Measured properties

compound	diffusion prefactor D0 (experimental) [cm²/s]
Pu (δ, chemical diffusion, 3.74-7.17 at% Ce, for Ce, 676 to 801 K)	0.0131
Pd0.9Cu0.1 (for T)	0.0028
Li (for Ag, 323 to 423 K)	0.54
ZrSiO4 (zircon, for Pb)	776
Fe0.85S (P63/mmc, NiAs type, for Fe, along c, 623 to 970 K)	0.0076
Fe0.9653Al0.0347 (polycrystal, for Co)	0.1
Mo (for W)	1.7
Bi (for Bi, along c, 483 to 543 K)	0.001
Cr0.0408Zr0.9592 (polycrystal, for Zr, 1218 to 1516 K)	0.0138
Ti0.9V0.1 (polycrystal, for U, 1173 to 1673 K)	0.063
Fe (Fm-3m, γ, for H, 1495 to 1642 K)	0.0029
Ni (for D, 623 to 923 K)	0.0048
ZrO2 (ceramic, monoclinic, volume diffusion in crystallites, undoped, 300 nm grains, for O, 723 to 1223 K)	0.0025
Nb (up to 300 °C, for C)	0.0046
Ge (approximate value, for Ge)	10
Fe0.736Ni0.244Ti0.02 (for Fe, 1273 to 1473 K)	15000